In the laboratory, Be (hcp, 298 K) shows a thermal conductivity of 2.01 W/(cm K).
According to lab measurements, SiC (P63mc, 3.5e+17 carriers per cm³, 6H, n-type, in the basal plane, 298 K) has a thermal conductivity of 3.8 W/(cm K).
In the laboratory, Ag (highly purified specimen, 300 K) shows a thermal conductivity of 4.29 W/(cm K).
According to lab measurements, Al2O3 (alumina) has a thermal conductivity of 0.292 W/(cm K).
In the laboratory, In (400 K) shows a thermal conductivity of 0.79 W/(cm K).
In the laboratory, TaC (ceramic, hot-pressed, density 13.87 g/cm3, scattered data, 570.9 K) shows a thermal conductivity of 0.368 W/(cm K).
In the laboratory, SnO2 (ceramic, 98 wt% SnO2, bulk density 6.5 g/cm3, 315 K) shows a thermal conductivity of 0.311 W/(cm K).
In the laboratory, Ti (purity at least 99.9%, 1 K) shows a thermal conductivity of 0.0144 W/(cm K).